[experimental] CaBr2 (orthorhombic, 298 K): formation enthalpy = -672 kJ/mol
[experimental] CsO2 (298 K): formation enthalpy = -297 kJ/mol
[experimental] RbOH (298 K): formation enthalpy = -419 kJ/mol
[experimental] PbO (red, 298 K): formation enthalpy = -219 kJ/mol
[experimental] Ag2S (monoclinic, 298 K): formation enthalpy = -32 kJ/mol
[experimental] Na2MoO4 (298 K): formation enthalpy = -1470 kJ/mol
[experimental] LiBrO3 (298 K): formation enthalpy = -356 kJ/mol
[experimental] TlF (298 K): formation enthalpy = -325 kJ/mol
[experimental] Co0.72Se (recalculated from 700 K with estimated heat capacity, 298.15 K): formation enthalpy = -54 kJ/mol
[experimental] HgO (298 K): formation enthalpy = -90 kJ/mol
[experimental] Al4C3 (trigonal, 298.15 K): formation enthalpy = -208 kJ/mol
[experimental] CaCO3 (Pnma, aragonite): formation enthalpy = -1210 kJ/mol
[experimental] CoO (298 K): formation enthalpy = -239 kJ/mol
[experimental] CoO (cubic, 298 K): formation enthalpy = -239 kJ/mol
[experimental] (NH4)3H(SO4)2 (298 K): formation enthalpy = -2210 kJ/mol
[experimental] CsCl (sII, 298.15 K): formation enthalpy = -433 kJ/mol